- Al (at 516.6 nm): extinction coefficient (measured) 6.283
- Cu (at 578 nm, bulk): extinction coefficient (measured) 2.8923
- V (at 476.9 nm): extinction coefficient (measured) 2.92
- InP (at 800 nm): extinction coefficient (measured) 0.15